| composition | formation enthalpy [kJ/mol], lab-measured |
|---|---|
| MgSO4 (298 K) | -1261.8 |
| MgI2 (298 K) | -359.8 |
| UO2(NO3)2(H2O)2 (298.15 K) | -1978.7 |
| NiCO3 (298 K) | -685.5 |
| Pd4S (tetragonal, 298 K) | -69 |
| K2S4 (orthorhombic) | -472 |
| Ba(OH)2(H2O)8 (298 K) | -3328.4 |
| Mn5Si3 (298 K) | -242 |
| MgAl2O4 (Fd-3m, spinel, 298 K) | -2310.4 |
| ZnS (P63mc, wurtzite) | -189.54 |
| AsS (realgar (α), 298 K) | -34.5 |
| Ti3O5 (monoclinic, 298 K) | -2456 |
| Al2O3 (α-corundum, 298.15 K) | -1675.7 |
| ZnCl2 (298 K) | -415.7 |
| MnBr2 (298 K) | -379.4 |
| CaB4O7 (298 K) | -3360.3 |
| MnTiO3 (hexagonal, 298 K) | -1359 |
| Ti3O5 (α, 298 K) | -2456 |
| MgO (fine crystals, 298.15 K) | -597.98 |
| FeWO4 (ferberite, 298.15 K) | -1154.8 |
| NH4ClO4 (solid) | -296.19 |
| AuCl3 (298.15 K) | -117.6 |
| AgF (cubic, 298 K) | -205.9 |
| UO2(NO3)2(H2O)1 (298 K) | -1664 |
| SnWO4 (298 K) | -1163 |
| ReBr3 (298 K) | -170 |
| Li0.88U3O8 (298.15 K) | -3837.1 |
| Ce3Te4 | -1140 |
| LaNi5 (P6/mmm, CaCu5 type, 298 K) | -158.9 |
| CuBr (298 K) | -104.6 |
| BaO (298 K) | -558.1 |
| Hg2Cl2 (calomel, tetragonal, 298 K) | -264.9 |